Laboratory data

[measured] YbRh2Si2 (I4/mmm, CeCu2Si2 type, Curie-Weiss fit above 200 K, in the basal plane): Curie-Weiss temperature = -9 K
[measured] Nb6I11 (fit 20-90 K, corrected for diamagnetism and temperature-independent paramagnetism, 20 to 90 K): Curie-Weiss temperature = -53 K
[measured] (V0.6Ru0.4)0.99Fe0.01 (1% Fe dissolved in the alloy, Curie-Weiss fit after subtracting host susceptibility): Curie-Weiss temperature = -4 K
[measured] NaO2 (Fm-3m, NaCl type, room-temperature phase): Curie-Weiss temperature = -31 K